The band gap of Ag3CuS2 is 1.05 eV. Ag2HgSnS4's band gap is around 1.38 eV.